compound, source, monoclinic angle β [°]
Pb5Bi12Se23 (monoclinic), lab-measured, 107.49
Ca2Al(PO4)2(OH) (bearthite), lab-measured, 112.57
NiYb2Be2Si2O10 (gadolinite type), lab-measured, 90.02
S (β), lab-measured, 95.92
"NiSe1.25 (powder, monoclinic, distorted NiAs type, 293 K)", lab-measured, 90.52
"RhAs2 (arsenopyrite, 298 K)", lab-measured, 114.71
MnSO3 (β), lab-measured, 79.741
AgPb2.40As2Sb3Mn1.60S12 (menchettiite), lab-measured, 90.08
Co2P2O7, lab-measured, 104.6
Mn3(PO4)2(H2O)4 (metaswitzerite), lab-measured, 96.7
Rb2Cu(SO4)2(H2O)6, lab-measured, 105.32
H2Pt(OH)6 (monoclinic), lab-measured, 93.54
WO2 (monoclinic), lab-measured, 120.5
"UO3 (β, monoclinic)", lab-measured, 99.03
S4N3NO3, lab-measured, 108
CaSO4(H2O)2 (gypsum), lab-measured, 118.4
PbMnO2(OH) (quenselite), lab-measured, 93.3
EuB9O13(OH)4(H2O), lab-measured, 90.065
Sr(IO3)2 (α-Ba(IO3)2 type), lab-measured, 132.62
"GeSnS3 (stangersite, monoclinic)", lab-measured, 105.34
PaBr5 (β), lab-measured, 91.1
CuO (tenorite), lab-measured, 99.5
SrAl4O7 (300 K), lab-measured, 106.7
"Sn2P2S6 (monoclinic, second modification)", lab-measured, 125.56